Reported measurements

Q: What density has been measured for Cu7Te5 (rickardite, calculated from X-ray cell)?
A: 7.39 g/cm³.

Task: give the experimental result for Cu (native copper mineral).
Answer: density 8.8 g/cm³

Task: give the experimental result for CaAl2(CO3)2(OH)4(H2O)6 (para-alumohydrocalcite).
Answer: density 2 g/cm³

Task: give the experimental result for Zn3(PO4)2(H2O)4 (hopeite).
Answer: density 3.05 g/cm³

Task: give the experimental result for Al2O3 (R-3c, corundum, gem sapphire, given as specific gravity).
Answer: density 4 g/cm³

Task: give the experimental result for Y2O2S (Tb-activated phosphor).
Answer: density 4.9 g/cm³

Task: give the experimental result for Ba(ClO3)2(H2O) (monoclinic, 298 K).
Answer: density 3.179 g/cm³

Task: give the experimental result for Na3AlF6.
Answer: density 2.98 g/cm³

Task: give the experimental result for PrH2 (fcc).
Answer: density 5.65 g/cm³

Task: give the experimental result for Pr3Ga5O12 (Ia-3d, garnet).
Answer: density 6.4 g/cm³

Q: What density has been measured for MnO2 (P42/mnm, pyrolusite (beta, rutile type), approximate value)?
A: 5 g/cm³.

Task: give the experimental result for Ag8SiO4S2 (tetragonal, calculated from X-ray cell).
Answer: density 7.77 g/cm³

Q: What density has been measured for Hg2TeO3 (magnolite, calculated from X-ray cell)?
A: 8.108 g/cm³.

Q: What density has been measured for TiO2 (P42/mnm, rutile, specific gravity, approximate, synthetic)?
A: 4.26 g/cm³.

Q: What density has been measured for Si (Fd-3m, diamond, X-ray density, 298 K)?
A: 2.3296 g/cm³.

Q: What density has been measured for Na3Al3Si3O12(NaCl) (sodalite, specific gravity of mineral)?
A: 2.3 g/cm³.